Measured properties

## K
Experimental results
pressure derivative of the bulk modulus: 4.15

## FeO (wüstite, 298 K)
Experimental results
pressure derivative of the bulk modulus: 3.8

## SiO2 (α-quartz, adiabatic modulus, 298 K)
Experimental results
pressure derivative of the bulk modulus: 6.42

## CsCl
Experimental results
pressure derivative of the bulk modulus: 5.68

## YTe
Experimental results
pressure derivative of the bulk modulus: 4

## HgTe (4-coordinated)
Experimental results
pressure derivative of the bulk modulus: 2.1

## Be4Si2O7(OH)2 (bertrandite)
Experimental results
pressure derivative of the bulk modulus: 5.3

## Pb
Experimental results
pressure derivative of the bulk modulus: 4.87

## Fe (ε (hcp), high-pressure phase, extrapolated to zero pressure)
Experimental results
pressure derivative of the bulk modulus: 5.33

## Mg1.81Fe0.19SiO4 (Pnma, olivine, natural San Carlos olivine, up to 3 GPa)
Experimental results
pressure derivative of the bulk modulus: 4.6

## UO2
Experimental results
pressure derivative of the bulk modulus: 7.2

## TlCdF3 (Pm-3m, perovskite (cubic), adiabatic modulus, 298 K)
Experimental results
pressure derivative of the bulk modulus: 7.57